Experimental results

formula	heat of adsorption (measured) [kcal/mol]
Mo (zero-coverage limit, film or filament, for H2, 298 K)	40
Ni (film, low coverage, pure well-annealed films, for CO)	30
Ti (film, evaporated film, initial heat, for O2, 298 K)	236
Au ((110) face, bond energy relative to gaseous O atom, for O)	78.9
C (powder, graphite, graphitized carbon black (Sterling MT), low coverage, for ethylbenzene, 435 K)	12.7
Fe ((111) face, M-H bond energy, relative to free H atoms, derived from H2 desorption energy, for H)	62
Nb (for O2)	210
Cu ((100) face, initial heat, for CO)	13.5
Pt ((111) face, low coverage, molecular adsorption, for NO)	27
CoCl2 (zero surface coverage, for n-pentane, 323 to 353 K)	8.29
Cr2O3 (powder, outgassed at 400 C, small gas charges, for CO, 90 K)	12.7
Ir ((111) face, desorption energy, for CO)	29.5
C (graphite, graphitized carbon black, initial differential heat, approximate, for t-butanol)	8.3
Ir ((210) face, initial, low coverage (maximum value), for Xe)	7.2
Ni (catalyst, initial differential heat, for H2, 273 to 293 K)	16
Mo (film, evaporated film, initial heat at zero coverage, for H2, 298 K)	40
Mo (for H)	20
C (powder, graphite, graphitized carbon black, zero coverage, for n-C5H12)	9.2
Na12Al12Si12O48 (zeolite A, dehydrated zeolite, differential heat at loading 15 cc STP/g, for N2, 195 to 273 K)	6.5
Cu ((211) face, initial heat, for CO)	14.5
W (gas phase, for C2H4)	102
Fe (low-temperature adsorption, different bonding from room temperature, for N2, 90 K)	10
Rh ((111) face, for CO)	30
Ni (per C atom, stepped surface 7(100)x(133), sixfold site, coverage below 1/3, for C)	179